Measured properties

formula	refractive index (experimental)
GaSb (F-43m, zincblende)	3.74
Fe2SiO4 (Pnma, at 589 nm, fayalite (olivine), greatest principal value)	1.88
Rb2Zn(SO4)2(H2O)6 (at 589 nm, monoclinic, greatest principal value)	1.4976
KPb(UO2)7O5(OH)7(H2O)8 (P21/c, at 589 nm, gauthierite, least principal value)	1.78
KUO2AsO4(H2O)3 (at 589 nm, abernathyite, tetragonal)	1.608
Ca2Fe(CN)6(H2O)12 (triclinic)	1.5818
TiO2 (P42/mnm, film, rutile, approximate, visible, Ti film oxidised at 420 C)	2.7
BaF2 (at 589.262 nm, 298 K)	1.4744
Na8KSi9O18(OH)9(H2O)19 (P21/c, at 589 nm, megacyclite, greatest principal value)	1.481
CuAlS2 (I-42d, chalcopyrite)	2.4
Na6(AlO2)6(SiO2)30(H2O)24 (at 589 nm, clinoptilolite, least principal value)	1.476
NiO (Fm-3m, at 671 nm, bunsenite)	2.37